## Er (P63/mmc, hcp, 298 K)
Measured results
unit cell: a = 3.56 Å, c = 5.59 Å

## HoScO3 (orthorhombic, Pbnm setting)
Measured results
unit cell: a = 5.429 Å, b = 5.715 Å, c = 7.901 Å

## Sn2P2S6 (monoclinic, first modification)
Measured results
unit cell: b = 7.488 Å

## KNO3 (niter, aragonite type)
Measured results
unit cell: a = 6.431 Å, b = 9.164 Å, c = 5.414 Å

## WSe2 (hexagonal)
Measured results
unit cell: a = 3.28 Å, c = 12.98 Å

## CuGaTe2 (I-42d, chalcopyrite, 300 K)
Measured results
unit cell: a = 6 Å

## Tl2NiF4 (I4/mmm, K2MgF4 type)
Measured results
unit cell: a = 4.054 Å, c = 14.22 Å

## TaGe2 (P6222, CrSi2 type)
Measured results
unit cell: a = 4.948 Å

## TlBa1.2La0.8CuO5
Measured results
unit cell: a = 3.848 Å, c = 9.091 Å

## InSe (9R, undoped, melt-grown)
Measured results
unit cell: c = 76 Å

## Nd4Os6O19 (I23, cubic, La4M6O19 type)
Measured results
unit cell: a = 8.957 Å

## ThTe (Pm-3m, CsCl type)
Measured results
unit cell: a = 3.827 Å